Measured properties

Experiment gives TiO2 a Grüneisen parameter of 1.7. Experiment gives K (298 K) a Grüneisen parameter of 1.4. Experiment gives MgO (high-temperature limit) a Grüneisen parameter of 1.5. Experiment gives Al2O3 (α, 293 K) a Grüneisen parameter of 1.3. Experiments find that KI (Fm-3m, NaCl structure, high-temperature limit) has a Grüneisen parameter of 1.5. Experiment gives Se a Grüneisen parameter of 0.67. Experiments find that Cr (bcc) has a Grüneisen parameter of 0.9. Experiments find that Mg3Al2Si3O12 (Ia-3d, pyrope (garnet)) has a Grüneisen parameter of 1.2. Experiments find that CaMg(CO3)2 (thermodynamic, with Hill average bulk modulus, 298 K) has a Grüneisen parameter of 1.1. Experiment gives Ni (Fm-3m, fcc, 293 K) a Grüneisen parameter of 1.9. Experiments find that Na (from expansion, compressibility and specific heat) has a Grüneisen parameter of 1. Experiments find that Zn has a Grüneisen parameter of 2. Experiments find that KCoF3 (Pm-3m, perovskite, 298 K) has a Grüneisen parameter of 1.6. Experiment gives CaCO3 (R-3c, calcite, 500 K) a Grüneisen parameter of 0.51. Experiment gives Cu (Fm-3m, fcc) a Grüneisen parameter of 2. Experiments find that Mg2SiO4 (Fd-3m, spinel (γ), mean over 350-700 K, from measured thermal expansion, bulk modulus and heat capacity, 350 to 700 K) has a Grüneisen parameter of 1.2. Experiments find that Ag (298 K) has a Grüneisen parameter of 2.5. Experiment gives LiCl (Fm-3m, rock salt, from measured expansion, bulk modulus and Cp, 300 K) a Grüneisen parameter of 1.6. Experiment gives Ca (from cV/beta extrapolated to 0 K) a Grüneisen parameter of 1.2. Experiment gives NaF (Fm-3m, NaCl structure, low-temperature limit (T to 0 K)) a Grüneisen parameter of 0.92. Experiments find that Mo (from cV/beta extrapolated to 0 K) has a Grüneisen parameter of 1.7. Experiments find that Cr has a Grüneisen parameter of 1.5.